Measured properties

Cd (fitted from about one third of Debye temperature up to it, resistivity) | experimental | Debye temperature 130 K
RbCl (elastic, 298 K) | experimental | Debye temperature 168 K
LiF | experimental | Debye temperature 750 K
PbTe (Fm-3m, rock-salt, from elastic constants extrapolated to 0 K, elastic) | experimental | Debye temperature 176.7 K
Ge (from specific heat between half and 1.5 times theta, calorimetric) | experimental | Debye temperature 380 K
Ba8Al12Si33 (clathrate type-I, resistivity) | experimental | Debye temperature 300 K
Pt (low-temperature value, T < theta/100, calorimetric) | experimental | Debye temperature 240 K
Ag (calorimetric) | experimental | Debye temperature 226.2 K
Bi2Te3 (low-temperature limit, calorimetric) | experimental | Debye temperature 145 K
Co (low temperature limit) | experimental | Debye temperature 445 K
Zn (measured at about half the Debye temperature) | experimental | Debye temperature 327 K
Ga (from low-temperature heat capacity, calorimetric) | experimental | Debye temperature 320 K
Zn (low-temperature limit, calorimetric) | experimental | Debye temperature 327 K
K (elastic) | experimental | Debye temperature 96.2 K
Ta (Im-3m, bcc) | experimental | Debye temperature 236 K
Bi (extrapolated to infinite temperature) | experimental | Debye temperature 120 K